Experimental results

Q: What melting point has been measured for MnSiO3?
A: 1274 °C.

Q: What melting point has been measured for H2Te?
A: -46 °C.

Task: give the experimental result for IrF5 (tetrameric (IrF5)4).
Answer: melting point 104 °C

Task: give the experimental result for KAgTeS3 (α, congruent).
Answer: melting point 334 °C